In the laboratory, Nb (bcc, dilute solution, for N) shows an activation energy of diffusion of 1.5 eV.
According to lab measurements, Nb (Im-3m, bcc, first term of two-exponential fit, for Nb, 1353 to 2693 K) has an activation energy of diffusion of 3.6 eV.
According to lab measurements, SiO2 (amorphous, film, thermally grown film, Na+ drift, trapping excluded, for Na, 301 to 433 K) has an activation energy of diffusion of 0.63 eV.
According to lab measurements, V (Im-3m, bcc, dilute limit, for D) has an activation energy of diffusion of 0.073 eV.
According to lab measurements, CdTe (for Ag) has an activation energy of diffusion of 0.64 eV.
In the laboratory, LiNbO3 (effective, proton exchange in benzoic acid, for H, along a) shows an activation energy of diffusion of 0.84 eV.
In the laboratory, TaSi2 (for P, 933 to 1183 K) shows an activation energy of diffusion of 0.61 eV.
According to lab measurements, ZnCr2O4 (Fd-3m, spinel, 51Cr tracer, for Cr) has an activation energy of diffusion of 3.5 eV.
According to lab measurements, Zn (hcp, for Zn) has an activation energy of diffusion of 0.95 eV.
In the laboratory, Ge (interstitial, for Cu, 623 to 1023 K) shows an activation energy of diffusion of 0.33 eV.
According to lab measurements, In (for In, along a) has an activation energy of diffusion of 0.81 eV.
According to lab measurements, NaCl (for Cl) has an activation energy of diffusion of 2 eV.
According to lab measurements, NaCl (impurity diffusion in saturation limit, for Zn) has an activation energy of diffusion of 0.52 eV.
According to lab measurements, Nb (bcc, dilute limit, middle of three temperature ranges, for H) has an activation energy of diffusion of 0.11 eV.
In the laboratory, Fe (dilute, for Ni, 1184 to 1665 K) shows an activation energy of diffusion of 3 eV.
According to lab measurements, PbSe (slow diffusion flux, for Na) has an activation energy of diffusion of 1.7 eV.
In the laboratory, Hf (Im-3m, β, for Hf, 2058 to 2431 K) shows an activation energy of diffusion of 1.9 eV.
According to lab measurements, SiO2 (amorphous, film, B2O3 vapour source, Ar, surface concentration 1E18-8E18 cm-3, for B, 1323 to 1523 K) has an activation energy of diffusion of 4.1 eV.
In the laboratory, SiO2 (amorphous, approximate value, 30Si tracer, for Si, 1383 to 1683 K) shows an activation energy of diffusion of 6 eV.
In the laboratory, Si (for Pr, 1373 to 1553 K) shows an activation energy of diffusion of 1.7 eV.
According to lab measurements, CoO (chemical diffusion, not self-diffusion, for Co) has an activation energy of diffusion of 1.1 eV.
In the laboratory, Fe (γ, for C) shows an activation energy of diffusion of 1.4 eV.
In the laboratory, TiC0.89 (for Ti) shows an activation energy of diffusion of 7.7 eV.
In the laboratory, Li (for Li) shows an activation energy of diffusion of 0.57 eV.
In the laboratory, AgI (powder, α, pressed powder, for Ag, 418 to 493 K) shows an activation energy of diffusion of 0.097 eV.
According to lab measurements, PbSe (for Cu, 366 to 793 K) has an activation energy of diffusion of 0.31 eV.
According to lab measurements, KCl (Bi3+ diffusant, possibly interstitial, for Bi, 548 to 673 K) has an activation energy of diffusion of 0.63 eV.
According to lab measurements, ZnTe (in tellurium vapour, for Te, 1053 to 1223 K) has an activation energy of diffusion of 3.8 eV.
In the laboratory, Si (intrinsic diffusion, for As) shows an activation energy of diffusion of 4 eV.
According to lab measurements, SiO2 (amorphous, film, arsenosilicate glass source, 0.8 mol %, Ar, for As) has an activation energy of diffusion of 4.9 eV.
According to lab measurements, Nb (activation enthalpy of Snoek relaxation, for O) has an activation energy of diffusion of 1.1 eV.
According to lab measurements, Si (isoconcentration with boron, vacuum diffusion, for Ga, 1173 to 1323 K) has an activation energy of diffusion of 3.9 eV.